- WO2: formation enthalpy (experimental) -590.1 kJ/mol
- PtBr3: formation enthalpy (experimental) -129 kJ/mol
- Na3PO4: formation enthalpy (experimental) -1924 kJ/mol
- Sr2TiO4 (tetragonal, 298 K): formation enthalpy (experimental) -2287.8 kJ/mol
- Ti3O5 (β, 298 K): formation enthalpy (experimental) -2446.2 kJ/mol
- MgI2 (P-3m1, 298 K): formation enthalpy (experimental) -359.8 kJ/mol
- Cu6Sn5 (η, 273 K): formation enthalpy (experimental) -77.4 kJ/mol
- PtS (tetragonal, 298 K): formation enthalpy (experimental) -83.1 kJ/mol
- CaAl2Si2O7(OH)2(H2O) (lawsonite, 298.15 K): formation enthalpy (experimental) -4879.1 kJ/mol
- Na4P2O7 (rhomb, 298 K): formation enthalpy (experimental) -3166.5 kJ/mol
- CuFeS2 (tetragonal): formation enthalpy (experimental) -181 kJ/mol
- Th2S3 (orthorhombic, 298 K): formation enthalpy (experimental) -1083.2 kJ/mol